Experimental results

As measured, Ti0.969Mo0.031 (α″ martensite (orthorhombic)) is found to have a unit cell of c = 4.65 Å.

(SnS)1.15TaS2 (orthorhombic misfit layer, SnS sublattice of misfit compound) was studied experimentally, and its unit cell equals b = 5.71 Å.

As measured, Yb3Sc2Al3O12 (Ia-3d) is found to have a unit cell of a = 12.16 Å.

As measured, TbNi3Al16 (orthorhombic) is found to have a unit cell of a = 4.04 Å, b = 15.91 Å, c = 27.08 Å.

H2O (P63/mmc, ice Ih) was studied experimentally, and its unit cell equals a = 4.52 Å, c = 7.36 Å.

Te (hex) was studied experimentally, and its unit cell equals a = 4.45 Å.

MoSi2 (P6222, CrSi2 type (C40), high-temperature) was studied experimentally, and its unit cell equals c = 6.56 Å.

FeSe (bulk) was studied experimentally, and its unit cell equals a = 3.76 Å.

As measured, (Fe2As2)(Ca6(Al0.33Ti0.67)4O11) (polycrystal, nominal composition) is found to have a unit cell of a = 3.81 Å.

Ni46.4Mn32.3Ga21.3 (NM martensite, tetragonal cell in cubic parent axes) was studied experimentally, and its unit cell equals a = 5.52 Å, c = 6.56 Å.

NH3B3H7 (monoclinic, 193 K) was studied experimentally, and its unit cell equals a = 10.4 Å, b = 4.82 Å, c = 10 Å.

Na3.80K0.31Ca1.61Mg0.11Al7.60Fe0.17Si40.30O96(H2O)26.03 (mordenite, natural hydrated mineral, analysed composition) was studied experimentally, and its unit cell equals a = 18.09 Å, b = 20.45 Å, c = 7.51 Å.

As measured, TiCr2 (Fd-3m, α, C15, MgCu2 type, Ti-rich side of homogeneity range) is found to have a unit cell of a = 6.94 Å.

As measured, Ag2S (acanthite) is found to have a unit cell of a = 4.23 Å, b = 6.91 Å, c = 7.87 Å.

Sn (β (tetragonal)) was studied experimentally, and its unit cell equals a = 5.83 Å, c = 3.18 Å.

As measured, Na2ScGeO4(OH) (R2 type, orthorhombic) is found to have a unit cell of a = 12.34 Å, b = 13.78 Å, c = 5.53 Å.

AgBiSe2 (low-temperature hP12) was studied experimentally, and its unit cell equals a = 4.18 Å, c = 19.67 Å.

Fe0.3NbS2 (two NbS2 sandwiches per cell, intercalated) was studied experimentally, and its unit cell equals c = 12.08 Å.

As measured, Al2Gd (Fd-3m, Cu2Mg type) is found to have a unit cell of a = 7.91 Å.

Fe (α (bcc), 1185 K) was studied experimentally, and its unit cell equals a = 2.9 Å.

As measured, Zr (Im-3m, β (A2, bcc), form stable above about 840 C) is found to have a unit cell of a = 3.61 Å.

As measured, Mn3O4 (powder, high-pressure form, marokite type, Pmab setting) is found to have a unit cell of a = 9.56 Å, b = 9.8 Å, c = 3.02 Å.

Ni12P5 (I4/m, powder, LT, Ni12P5 type, 298 K) was studied experimentally, and its unit cell equals a = 8.65 Å.

As measured, USnNi (F-43m, MgAgAs type) is found to have a unit cell of a = 6.38 Å.